Experimental results

By experiment, one obtains for SrCr0.5U0.5O3 (perovskite, from unit-cell volume) a density of 7.039 g/cm³.